Researchers measured Co0.7Ni0.3 (polycrystal, paramagnetic region, for Ni, 1323 to 1523 K) and found that its diffusion prefactor D0 is 0.67 cm²/s.

Researchers measured KBr (for Tl, 620 to 770 K) and found that its diffusion prefactor D0 is 50 cm²/s.

When Ti (Im-3m, β, dilute, for V, 1173 to 1813 K) is measured, the diffusion prefactor D0 is 0.00031 cm²/s.

When Fe (austenite, carbon in austenite, for C, 1173 to 1573 K) is measured, the diffusion prefactor D0 is 0.25 cm²/s.

When Fe (α, for Ag, 973 to 1033 K) is measured, the diffusion prefactor D0 is 230 cm²/s.

When Ge (diamond cubic, for Ge) is measured, the diffusion prefactor D0 is 7.8 cm²/s.

When V2O5 (film, chemical diffusion coefficient, 200 nm film, mean of parabolic and logarithmic fits, for O) is measured, the diffusion prefactor D0 is 5.6e-11 cm²/s.

Researchers measured Si (for Al) and found that its diffusion prefactor D0 is 4.8 cm²/s.

Researchers measured Fe (Im-3m, α, bcc, ferromagnetic range, for Mn) and found that its diffusion prefactor D0 is 1.49 cm²/s.

Researchers measured SiO2 (amorphous, for Au) and found that its diffusion prefactor D0 is 1.5e-07 cm²/s.

When W0.933Re0.067 (for C, 1773 to 2073 K) is measured, the diffusion prefactor D0 is 0.00224 cm²/s.

Researchers measured Pd (for H) and found that its diffusion prefactor D0 is 0.0057 cm²/s.

Researchers measured Al (0.015 at% Be, for Be, 773 to 908 K) and found that its diffusion prefactor D0 is 52 cm²/s.

Researchers measured K (self-diffusion, for K) and found that its diffusion prefactor D0 is 0.31 cm²/s.

Researchers measured GaAs (implanted Be, SiO2 cap, low-concentration part of profile, for Be, 923 to 1123 K) and found that its diffusion prefactor D0 is 0.000146 cm²/s.

When Ag (for Ag, 1038 to 1218 K) is measured, the diffusion prefactor D0 is 0.278 cm²/s.

Researchers measured SiO2 (amorphous, bulk vitreous silica, for Na, 403 to 553 K) and found that its diffusion prefactor D0 is 5600 cm²/s.

Researchers measured NiO (for Ni) and found that its diffusion prefactor D0 is 0.022 cm²/s.

When Er (for Er, in the basal plane, 1475 to 1684 K) is measured, the diffusion prefactor D0 is 4.5 cm²/s.

Researchers measured Au0.65Ni0.35 (polycrystal, for Au) and found that its diffusion prefactor D0 is 0.063 cm²/s.

When Mo (low-energy term of two-exponential fit, for Mo, 1363 to 2723 K) is measured, the diffusion prefactor D0 is 0.126 cm²/s.

When Pd (chemical diffusion, for H, 473 to 973 K) is measured, the diffusion prefactor D0 is 0.0043 cm²/s.

Researchers measured Si (for Si, 1473 to 1673 K) and found that its diffusion prefactor D0 is 1800 cm²/s.

Researchers measured Nb (Im-3m, bcc, for D) and found that its diffusion prefactor D0 is 0.00052 cm²/s.